Reported measurements

formula, source, unit cell
Ca2Mn2(OH)4B4O7(OH)2 (roweite), measured, "a = 9.06 Å, b = 13.36 Å, c = 8.29 Å"
Hg0.5Bi0.5Sr2Ca0.65Y0.35Cu2O6 (1212), measured, "a = 3.795 Å, c = 12.036 Å"
"Cs0.3V2O5 (P63/m, hexagonal, sub-cell; true c is 7 times larger)", measured, c = 3.611 Å
"Sn (body-centred tetragonal, 298 K)", measured, "a = 5.832 Å, c = 3.181 Å"
"Au2Al (oP30, low-temperature)", measured, "a = 8.801 Å, b = 16.772 Å, c = 3.219 Å"
"U2N2P (P-3m1, hexagonal La2O3 type)", measured, a = 3.802 Å
Ca10B2Si8O29(H2O)12 (oyelite), measured, "a = 11.23 Å, b = 7.24 Å, c = 20.42 Å"
SnS2 (hexagonal), measured, "a = 3.638 Å, c = 5.88 Å"
"Pa (β, bcc)", measured, a = 3.81 Å
"HgAl2Te4 (I-4, defect chalcopyrite, structure assignment marked uncertain, 298 K)", measured, "a = 6.004 Å, c = 12.11 Å"
"RbHoO2 (R-3m, α-NaFeO2 type)", measured, "a = 3.46 Å, c = 19.4 Å"
"Ni3Th7 (P63mc, D10_2)", measured, "a = 9.885 Å, c = 6.225 Å"
Pb46Bi54S127 (cannizzarite), measured, b = 4.09 Å
Al2SiO5 (kyanite), measured, "a = 7.11 Å, b = 7.84 Å, c = 5.57 Å"
"Sr11InSb9 (orthorhombic, 120 K)", measured, "a = 12.389 Å, b = 13.1 Å, c = 17.497 Å"
"CaSO4(H2O)0.5 (bassanite, monoclinic I2, pseudo-orthorhombic cell, axes with b near 6.9 A)", measured, "a = 12.015 Å, b = 6.937 Å, c = 12.69 Å"
Na2Al2Si3O10(H2O)2 (natrolite), measured, "a = 18.27 Å, b = 18.61 Å, c = 6.59 Å"
"Mg3Si4O10(OH)2 (talc 2M1, 298 K)", measured, "a = 5.287 Å, b = 9.158 Å, c = 18.95 Å"
NiO (cubic), measured, a = 4.168 Å
"SrF2 (Fm-3m, powder, fluorite, raw material)", measured, a = 5.802 Å
Pb2Sb2S5 (orthorhombic), measured, c = 4.042 Å
"I0.72Co4Sb12 (Im-3, skutterudite)", measured, a = 9.121 Å
"Mg0.25Mn0.75Fe2O4 (Fd-3m, ceramic, spinel, quenched from 1400 C)", measured, a = 8.485 Å
"Ga0.96Mn0.04As (film, as-grown MBE, As2/Ga flux ratio 9, with As antisites and Mn interstitials)", measured, a = 5.663 Å
Co2Si (orthorhombic), measured, "a = 7.114 Å, b = 4.92 Å, c = 3.738 Å"
Na2SeO4 (orthorhombic), measured, "a = 10.171 Å, b = 12.587 Å, c = 6.104 Å"
CaZn(HPO3)2(H2O)2, measured, "a = 7.131 Å, b = 7.766 Å, c = 14.479 Å"
"Pd18Zn82 (γ, similar to D8_1-3)", measured, a = 9.09 Å
"RhSbO4 (P42/mnm, rutile type)", measured, "a = 4.61 Å, c = 3.106 Å"
Ba(Ba0.5W0.5)O3 ((NH4)3FeF6 type), measured, a = 8.6 Å
Na4P2O7(H2O)10, measured, "a = 16.95 Å, b = 6.94 Å, c = 14.81 Å"
"Li0.76Cu0.24NbO3 (R3c, powder, LiNbO3 type)", measured, "a = 5.168 Å, c = 13.89 Å"